{"formula": "SrSO4", "source": "experimental", "melting point [°C]": 1580}
{"formula": "OsOF5", "source": "experimental", "melting point [°C]": 60}
{"formula": "SiO2 (cristobalite, quartz heated, cristobalite stable up to melting)", "source": "experimental", "melting point [°C]": 1710}
{"formula": "K2MnCl4", "source": "experimental", "melting point [°C]": 490}
{"formula": "CaCl2(H2O)6 (incongruent)", "source": "experimental", "melting point [°C]": 29}
{"formula": "Cu (99.9% purity brazing filler)", "source": "experimental", "melting point [°C]": 1083}
{"formula": "Ca10(PO4)6Cl2 (chlorapatite)", "source": "experimental", "melting point [°C]": 1612}
{"formula": "Mo2C (hexagonal)", "source": "experimental", "melting point [°C]": 2570}